KAlSi2O6 (leucite, mean index, weakly birefringent) by measurement -> refractive index 1.5
TeO2 (at 1064.2 nm, paratellurite, in the basal plane, 298 K) by measurement -> refractive index 2.2005
NaAlSi2O6 (at 589 nm, jadeite, least principal value) by measurement -> refractive index 1.649
Cu4Zn8(TeO3)3(OH)18 (P6322, at 589 nm, quetzalcoatlite, along c) by measurement -> refractive index 1.74
CaB2Si2O8 (at 405 nm, danburite, least principal value) by measurement -> refractive index 1.646
BP (at 488 nm, 298 K) by measurement -> refractive index 3.32
CsBr (at 2200 nm) by measurement -> refractive index 1.66
LiInS2 (at 650 nm, along a) by measurement -> refractive index 2.2265
KNbO3 (at 1064.2 nm, along c) by measurement -> refractive index 2.2574
CdS (at 625 nm, hexagonal, in the basal plane) by measurement -> refractive index 2.458
KCl (at 1500 nm, 293 K) by measurement -> refractive index 1.4769
Mo (at 633 nm) by measurement -> refractive index 3.71
CaF2 (at 200 nm, cubic, 298 K) by measurement -> refractive index 1.495
BaF2 (nominal value for infrared window) by measurement -> refractive index 1.45
K2Co(NCO)4 (least principal value) by measurement -> refractive index 1.479
CaF2 (Fm-3m, at 589 nm, fluorite, 293 K) by measurement -> refractive index 1.43